Reported measurements

According to lab measurements, Ca2SiO4 (larnite) has a unit cell of a = 5.48 Å, b = 6.76 Å, c = 9.28 Å.
According to lab measurements, Ca4La6Si6O24(OH)2 (apatite, hydrothermally synthesized) has a unit cell of a = 9.66 Å, c = 7.12 Å.
In the laboratory, AgNd3SiS7 (hexagonal) shows a unit cell of a = 10.14 Å, c = 5.75 Å.
According to lab measurements, K(IF5)3F has a unit cell of a = 13.535 Å.
In the laboratory, Li2MnGeO4 (low-temperature Li3PO4 type) shows a unit cell of a = 6.45 Å, b = 5.48 Å, c = 5.05 Å.
In the laboratory, Lu3Fe2Ge3 (Hf3Ni2Si3 type) shows a unit cell of a = 4.127 Å, b = 10.471 Å, c = 13.611 Å.
According to lab measurements, USb2 (tetragonal) has a unit cell of a = 4.272 Å, c = 8.759 Å.
In the laboratory, Cs3NbO4 (face-centered cubic) shows a unit cell of a = 9.19 Å.
In the laboratory, CuTe (orthorhombic) shows a unit cell of a = 3.16 Å, b = 4.08 Å, c = 6.93 Å.
According to lab measurements, ZrV2O7 (Pa-3, ceramic, cubic, 300 K) has a unit cell of a = 8.773 Å.
In the laboratory, Ca2.4Sr0.6Co4O9 (powder, misfit-layered cobaltite, CoO2 sublattice of misfit structure, oxygen content 9+delta) shows a unit cell of b = 2.822 Å.
In the laboratory, Ba(Ca0.5Mo0.5)O3 (Fm-3m, (NH4)3FeF6 type) shows a unit cell of a = 8.355 Å.
According to lab measurements, LiNiPO4 (powder, triphylite-type) has a unit cell of a = 10.025 Å, b = 5.857 Å, c = 4.676 Å.
According to lab measurements, FeP (orthorhombic) has a unit cell of a = 5.782 Å, b = 5.177 Å, c = 3.089 Å.
According to lab measurements, Cu2CdSnS4 (tetragonal) has a unit cell of a = 5.586 Å.
In the laboratory, Gd2Fe17N3 shows a unit cell of a = 8.69 Å, c = 12.66 Å.
According to lab measurements, Bi2SrNb2O9 (Aurivillius m=2, 298 K) has a unit cell of a = 5.519 Å, b = 5.515 Å, c = 25.086 Å.
According to lab measurements, Ba (α, cI2, 298 K) has a unit cell of a = 5.023 Å.
According to lab measurements, FeS (P4/nmm, mackinawite) has a unit cell of a = 3.678 Å.
In the laboratory, Ti3Li2CdO8 (ordered spinel) shows a unit cell of a = 8.535 Å.
In the laboratory, LiRh1.5Sb0.5O4 (spinel) shows a unit cell of a = 8.54 Å.
In the laboratory, BiMnO3 (powder, distorted perovskite, pseudotriclinic perovskite subcell, Z = 1, high-pressure synthesised, 300 K) shows a unit cell of c = 3.935 Å.
In the laboratory, Nd(OH)2Cl (1s monoclinic) shows a unit cell of b = 3.876 Å.
According to lab measurements, PtP2 (Pa-3, C2 (pyrite type)) has a unit cell of a = 5.69 Å.
According to lab measurements, K2Mg5Si12O30 (P6/mcc, roedderite-type) has a unit cell of a = 10.211 Å, c = 14.152 Å.
In the laboratory, UPb3 (Pm-3m, powder, Cu3Au type) shows a unit cell of a = 4.791 Å.
According to lab measurements, BPO4 (tetragonal, grown by chemical transport) has a unit cell of a = 4.34 Å, c = 6.65 Å.
According to lab measurements, Nb3Sn (Pm-3n, β-W type, sintered at 1190 C) has a unit cell of a = 5.29 Å.
According to lab measurements, SbTi3 (Pm-3n, A15) has a unit cell of a = 5.217 Å.
According to lab measurements, Sr2(BN2)I (monoclinic) has a unit cell of a = 10.284 Å, b = 4.224 Å, c = 13.246 Å.
In the laboratory, BrF4Sb2F11 (monoclinic) shows a unit cell of a = 14.19 Å, b = 14.5 Å, c = 5.27 Å.
In the laboratory, MoO3 (orthorhombic, 298 K) shows a unit cell of a = 13.825 Å, b = 3.694 Å, c = 3.954 Å.